compound	unit cell (lab-measured)
VSi2 (hexagonal)	c = 6.373 Å
LiCoO2 (R-3m, powder, annealed at 900 C with 0.3 wt% MgCO3, Mg near surface)	a = 2.81 Å, c = 14.072 Å
K2BaFe(NO2)6	a = 10.43 Å
HgCl (I4/mmm, HgCl type)	a = 4.46 Å, c = 10.91 Å
Th3.6Np0.4(PO4)4P2O7 (powder)	a = 12.822 Å, b = 10.419 Å, c = 7.046 Å
Ca6Y4Si4P2O24(OH)2 (apatite)	a = 9.39 Å, c = 6.83 Å
Nb (cI2, 298 K)	a = 3.301 Å
NiGeBi2 (skutterudite)	a = 9.44 Å
Ca2B6O11(H2O)13 (inyoite)	a = 10.63 Å, b = 12.06 Å, c = 8.405 Å
ZnGa2Se4 (I-4, thiogallate)	a = 5.496 Å, c = 10.99 Å
BaCl2 (PbCl2 type)	a = 9.333 Å, b = 7.823 Å, c = 4.705 Å
Pb3Fe2Te2O12 (monoclinic)	a = 9.866 Å, b = 15.332 Å, c = 7.172 Å